Measured properties

formula & method & Schottky barrier for electrons [eV] \\
\hline
InP ((110) face, n-type, vacuum-cleaved surface, with Ag, 300 K) & experiment & 0.54 \\
GaAs ((100) face, sputtered and/or annealed clean surface, with Au) & experiment & 0.77 \\
SiC (P63mc, 6H, laterally homogeneous, extrapolated to n=1, with Ti) & experiment & 1 \\
SiC (P63mc, (0001) face, 6H, n-type, Si-face, about half a monolayer residual oxygen, with Cr, 298 K) & experiment & 0.9 \\
Si ((111) face, type-B epitaxial interface, thin (~70 A) silicide, flat-band, with NiSi2) & experiment & 0.79 \\
Al2O3 (film, oxide by thermal oxidation in O2 at 425 C, with Al) & experiment & 2.9 \\
Al0.09Ga0.91N (film, Ni/Au contact, annealed at 400 C, apparent barrier, ideality factor 2.00, with Ni) & experiment & 0.87 \\
GaAs (n-type, with Al) & experiment & 0.84 \\
Si ((111) face, n-type Si, polycrystalline metal, with Rh) & experiment & 0.72 \\
Se (amorphous, with Cu) & experiment & 1 \\
Si (with Fe) & experiment & 0.65 \\
SiC (film, (0001) face, 1.5e+18 carriers per cm³, 6H, n-type epilayer, Si-face, as-deposited Ti/TiN/Pt contact, with Ti) & experiment & 0.74 \\